Laboratory data

CdSe (at 3390 nm, along c) | experimental | refractive index 2.471
K1.6Li0.3Al10.7O17 (R-3m, film, β''-Al2O3 type, single-crystal film, along c) | experimental | refractive index 1.642